With a band gap of about 2.58 eV, Tl3NbS4 is a semiconductor.

Cs2Nb4O11 has a band gap of 3.7 eV.